Experimental results

## Ca (enthalpy of atomisation)
Measured results
cohesive energy: 178 kJ/mol

## Sb (enthalpy of atomization at 298.15 K, 298.15 K)
Measured results
cohesive energy: 262.3 kJ/mol

## Bi (standard enthalpy of atomisation at 298.15 K, 298 K)
Measured results
cohesive energy: 207.1 kJ/mol

## Hf (atomization enthalpy of standard state, 298 K)
Measured results
cohesive energy: 619 kJ/mol

## Eu (0 K)
Measured results
cohesive energy: 179 kJ/mol

## K (Im-3m, bcc, sublimation enthalpy near room temperature)
Measured results
cohesive energy: 90 kJ/mol

## Sr (heat of sublimation at 25 C, 298 K)
Measured results
cohesive energy: 177.1 kJ/mol

## Rh
Measured results
cohesive energy: 554 kJ/mol

## Pb (fcc, atomisation enthalpy at 298 K, 298 K)
Measured results
cohesive energy: 195.8 kJ/mol

## Y (standard enthalpy of atomization at 298 K, 298 K)
Measured results
cohesive energy: 423 kJ/mol

## Po (enthalpy of formation of monatomic gas at 298 K, 298 K)
Measured results
cohesive energy: 146 kJ/mol

## Au (atomisation enthalpy at 298 K, 298 K)
Measured results
cohesive energy: 366 kJ/mol